[lab-measured] CeAuIn (Fe2P type): magnetic order = antiferromagnetic
[lab-measured] Tl2CoF4: magnetic order = antiferromagnetic
[lab-measured] MnPt3: magnetic order = ferromagnetic
[lab-measured] LaFeAsO (orthorhombic, distorted ZrCuSiAs type, undoped, spin-density wave): magnetic order = antiferromagnetic
[lab-measured] CeSi (Pnma, FeB type): magnetic order = antiferromagnetic
[lab-measured] TmS (type II): magnetic order = antiferromagnetic
[lab-measured] MnS (α (NaCl type)): magnetic order = antiferromagnetic
[lab-measured] NiCO3: magnetic order = antiferromagnetic
[lab-measured] Rb0.82Mn(Fe(CN)6)0.94(H2O): magnetic order = ferromagnetic
[lab-measured] PrBa2Cu3O7 (oxygen content 7-delta): magnetic order = antiferromagnetic
[lab-measured] CrCl3 (bulk, layered): magnetic order = antiferromagnetic
[lab-measured] CeSb (Fm-3m, NaCl type, low-temperature phase AFIA, zero field): magnetic order = antiferromagnetic